Measured properties

NpN (approximate, at Curie point, 82 K) by measurement -> resistivity 430 μΩ cm
TiSi2 (bulk) by measurement -> resistivity 15 μΩ cm
Sn (in the basal plane, 298 K) by measurement -> resistivity 9.9 μΩ cm
U (orthorhombic, 273 K) by measurement -> resistivity 28 μΩ cm
Sb (273 K) by measurement -> resistivity 39 μΩ cm
U (α, along [010], 273 K) by measurement -> resistivity 25.5 μΩ cm
Zr (residual resistivity subtracted, 200 K) by measurement -> resistivity 26.1 μΩ cm
Cd (conductivity, wire, 291 K) by measurement -> resistivity 7.547 μΩ cm